{"formula": "N0.90Nb0.114Ti0.886", "source": "experimental", "superconducting temperature [K]": 10.1}
{"formula": "LiFeP (111 type, approximate)", "source": "experimental", "superconducting temperature [K]": 6}
{"formula": "PdH (approximate, hydrogen added by ion implantation)", "source": "experimental", "superconducting temperature [K]": 8.8}
{"formula": "Nb3Au (Pm-3n, A15, arc-melted)", "source": "experimental", "superconducting temperature [K]": 11.1}
{"formula": "La3Se4 (I-43d, Th3P4 type, stoichiometric composition)", "source": "experimental", "superconducting temperature [K]": 8.6}
{"formula": "YBa2Cu3O7 (oxygen-deficient, O7-x)", "source": "experimental", "superconducting temperature [K]": 93}
{"formula": "Bi2Sr2CuO6 (Bi2201, onset)", "source": "experimental", "superconducting temperature [K]": 8}
{"formula": "UNi2Al3 (approximate)", "source": "experimental", "superconducting temperature [K]": 1}
{"formula": "CMo (hexagonal)", "source": "experimental", "superconducting temperature [K]": 7.7}
{"formula": "PdH", "source": "experimental", "superconducting temperature [K]": 8.5}
{"formula": "NbN1.049 (51.2 at.% N, nitrided wire)", "source": "experimental", "superconducting temperature [K]": 14.93}
{"formula": "La2CuO4.1 (Fmmm, approximate oxygen content)", "source": "experimental", "superconducting temperature [K]": 40}
{"formula": "RhZr2", "source": "experimental", "superconducting temperature [K]": 10.8}
{"formula": "Ta0.35Nb0.35Zr0.1Hf0.1Ti0.1 (Im-3m, bcc)", "source": "experimental", "superconducting temperature [K]": 8.03}
{"formula": "Bi2Sr2CaCu2O8 (Bi-2212, highest reported)", "source": "experimental", "superconducting temperature [K]": 95}
{"formula": "YBa2Cu3O7 (ortho-I, approximate, oxygen content near 7.0)", "source": "experimental", "superconducting temperature [K]": 90}
{"formula": "Pb2Sr2Eu0.9Ca0.1Cu3O8 (powder, onset of diamagnetism)", "source": "experimental", "superconducting temperature [K]": 47}
{"formula": "Nb3Ga (Pm-3n, A15, as quenched from 1740 C, incomplete atomic order)", "source": "experimental", "superconducting temperature [K]": 18}
{"formula": "Bi2Sr2CaCu2O8 (optimally doped, oxygen content 8+delta, 150 nm exfoliated flake)", "source": "experimental", "superconducting temperature [K]": 91}
{"formula": "Pb1.2Mo6Se8 (Chevrel phase, rhombohedral)", "source": "experimental", "superconducting temperature [K]": 3.6}
{"formula": "Sn (mean free path 187 nm)", "source": "experimental", "superconducting temperature [K]": 3.72}
{"formula": "Tl0.8Pr0.6Sr1.6CuO5 (oxygen-deficient, O content 5-delta)", "source": "experimental", "superconducting temperature [K]": 40}
{"formula": "Tl2Ba2Ca3Cu4O12 (tetragonal)", "source": "experimental", "superconducting temperature [K]": 105}
{"formula": "CoSi2 (Fm-3m, C1)", "source": "experimental", "superconducting temperature [K]": 1.22}